Laboratory data

Y3Fe5O12 (garnet) by measurement -> saturation moment per atom 0.24 μB
NiCr2O4 (at 7400 Oe, 4.2 K) by measurement -> saturation moment per atom 0.043 μB
EuO (low-temperature saturation) by measurement -> saturation moment per atom 3.5 μB
Ni0.9122Si0.0878 (solid solution, from saturation magnetisation at 0 K, 0 K) by measurement -> saturation moment per atom 0.28 μB
Gd3Fe5O12 (Ia-3d, garnet, 0 K) by measurement -> saturation moment per atom 0.75 μB
Co64V15Si12Al9 (martensite, spontaneous magnetization, 6 K) by measurement -> saturation moment per atom 0.17 μB
MnNi0.8Cu0.2Si (at 21.6 kOe, 4.2 K) by measurement -> saturation moment per atom 0.67 μB
GdCo2 (amorphous, film, 4.2 K) by measurement -> saturation moment per atom 1.4 μB
Nd1.1Fe4B4 by measurement -> saturation moment per atom 0.24 μB
Co2TiSb (low temperature compared to Tc) by measurement -> saturation moment per atom 0.41 μB
Fe3Si (Fm-3m, DO3, extrapolated to 0 K, 0 K) by measurement -> saturation moment per atom 1.2 μB
Ni52Mn26Ga22 (5 K) by measurement -> saturation moment per atom 0.9 μB